Laboratory data

| formula | unit cell, lab-measured |
|---|---|
| Pb2MnTeO6 (monoclinic, low-temperature phase, 14 K) | a = 9.895 Å, b = 5.685 Å, c = 9.921 Å |
| Y0.5Eu0.5Ba2Cu3O6.6 (powder, 293 K) | a = 3.863 Å, b = 3.886 Å, c = 11.731 Å |
| YbGd2S4 (I-43d, Th3P4 type) | a = 8.409 Å |
| Hf(OH)2Mo2O7(H2O)2 (powder, tetragonal) | a = 11.45 Å, c = 12.42 Å |
| Ba7.97Ga15.95Sn30.05 (I-43m, type-VIII clathrate, p-type, Ga flux, 300 K) | a = 11.591 Å |
| SnO2 (film, tetragonal, 0.5 wt% Al-doped, nanocrystalline, 5.3 nm crystallites, 298 K) | a = 4.737 Å |
| MgCu2O3 (CaCu2O3 type) | a = 4 Å, b = 9.35 Å, c = 3.19 Å |
| GaN (P63mc, film, 1e+19 carriers per cm³, wurtzite, Si-doped n-type, strained layer on sapphire, along c, 298 K) | c = 5.186 Å |